Measured properties

[lab-measured] Fe (α, for Fe): diffusion prefactor D0 = 1.9 cm²/s
[lab-measured] Al (for Si, 617 to 904 K): diffusion prefactor D0 = 0.35 cm²/s
[lab-measured] Zn (P63/mmc, hcp, for Zn): diffusion prefactor D0 = 0.1 cm²/s
[lab-measured] Zr (Im-3m, β (bcc), for C): diffusion prefactor D0 = 0.24 cm²/s